Experimental results

GeO2 (amorphous, glass) | experimental | Young's modulus 43.3 GPa
AlMgB14 | experimental | Young's modulus 375 GPa
Au (polycrystal, 12.5 um diameter wire, fully recrystallized, average of widely scattered unloading values) | experimental | Young's modulus 65 GPa
Cd (tension) | experimental | Young's modulus 55 GPa
Al2O3 (ceramic, representative engineering ceramic) | experimental | Young's modulus 360 GPa
Cr (quasi-isotropic, 298 K) | experimental | Young's modulus 278.38 GPa
Al5.1Li3Cu (quasicrystal, 298 K) | experimental | Young's modulus 87 GPa
Fe (Im-3m, α (bcc), along [111]) | experimental | Young's modulus 273 GPa
Si3N4 (P31c, α, along 5° from c) | experimental | Young's modulus 419 GPa
Mg12ZnY (18R-LPSO, phase within cast Mg-Zn-Y-Mn alloy, 5 mN load) | experimental | Young's modulus 48 GPa
Pt (Fm-3m, fcc, 293 K) | experimental | Young's modulus 171 GPa
Fe (polycrystal, soft iron, 293 K) | experimental | Young's modulus 210 GPa
Ti (polycrystal, commercially pure) | experimental | Young's modulus 105 GPa
Al72Pd19.5Mn8.5 (icosahedral quasicrystal) | experimental | Young's modulus 181 GPa
Ir (polycrystal, 298 K) | experimental | Young's modulus 527.89 GPa
Si (along [100]) | experimental | Young's modulus 142 GPa